Laboratory data

BaSO3 (monoclinic) by measurement -> monoclinic angle β 106.3 °
Na2TiF6 (twinned crystal, pseudo-trigonal) by measurement -> monoclinic angle β 90 °
Gd2Cl3 (Gd2Cl3 type) by measurement -> monoclinic angle β 117.66 °
Rb2Pd3S4 (monoclinic, Cs2Pd3S4 type) by measurement -> monoclinic angle β 120.58 °
Tl3P3O9 by measurement -> monoclinic angle β 90.63 °
InVTe2O8 (P21/n setting) by measurement -> monoclinic angle β 94.22 °
Cd(OH)2 (powder, γ, monoclinic Im) by measurement -> monoclinic angle β 91.4 °
AgBi3S5 (pavonite homologue N=5) by measurement -> monoclinic angle β 94 °